Researchers measured HoBa2Cu3O7 (orthorhombic Y123 type, oxygen content 7-x) and found that its superconducting temperature is 92.9 K.
Researchers measured Ti0.5Zr0.5 and found that its superconducting temperature is 1.6 K.
Researchers measured HgBa2CuO4 (Hg-1201, highest reported) and found that its superconducting temperature is 96 K.
When Y2Ba4Cu7O15 (2-4-7) is measured, the superconducting temperature is 87 K.
Researchers measured Y0.8Pr0.2Ba2Cu3O7 (Pmmm, polycrystal, resistive onset, oxygen content 7-δ) and found that its superconducting temperature is 77.34 K.
When V3Ga0.1Sn0.9 (Pm-3n, beta-W, approximate) is measured, the superconducting temperature is 4 K.
Researchers measured Nb0.57Ti0.33Zr0.10 and found that its superconducting temperature is 9.6 K.
When Nb3Te4 is measured, the superconducting temperature is 1.49 K.
When Ga (II', metastable, after pressure of at least 35 kbar removed) is measured, the superconducting temperature is 7.5 K.
When LuRuB2 (LuRuB2 type) is measured, the superconducting temperature is 10 K.
When Cr3Os (Pm-3n, A15, composition may be off stoichiometry) is measured, the superconducting temperature is 4.68 K.
Researchers measured Tl2Ba2CuO6 (polycrystal, tetragonal 2201, quenched, slightly Tl-deficient) and found that its superconducting temperature is 17 K.
Researchers measured UPt3 (upper of two zero-field transitions) and found that its superconducting temperature is 0.55 K.
When Ag7O8NO3 is measured, the superconducting temperature is 1.04 K.
When SrTiO3 (electron-doped, maximum over doping; undoped is insulating) is measured, the superconducting temperature is 0.5 K.
When YBa0.5Sr1.5Cu3O7 (approximate) is measured, the superconducting temperature is 78 K.
Researchers measured YBa2Cu2.91Co0.09O7.05 (tetragonal 1-2-3, onset) and found that its superconducting temperature is 73 K.
When Bi2Sr2CaCu2O8 (optimally doped) is measured, the superconducting temperature is 91 K.
Researchers measured K3C60 (Fm-3m, ceramic, fcc, onset) and found that its superconducting temperature is 19.3 K.
When PdSb2 (Pa-3, pyrite type) is measured, the superconducting temperature is 1.25 K.
Researchers measured PbSr2CuO5 (film, Pb-1201, excess oxygen doped, ozone-cooled epitaxial film) and found that its superconducting temperature is 40.2 K.
When Cr3Rh (Pm-3n, A15, highest reported, composition may deviate from 3:1) is measured, the superconducting temperature is 0.3 K.
When C (film, diamond, heavily boron-doped, nanocrystalline, approximate) is measured, the superconducting temperature is 2 K.
Researchers measured NbTaTiZrSiV (Im-3m, bcc) and found that its superconducting temperature is 4.3 K.